composition, source, transverse speed of sound [m/s]
"Zn4Si2O7(OH)2(H2O) (hemimorphite, single observed shear mode, near a-b plane; along = direction cosines, along [-0.043,0.998,-0.036], 298 K)", experimental, 2692
"BaTiO3 (4mm, piezoelectrically stiffened, thickness-shear mode, in the basal plane)", experimental, 3660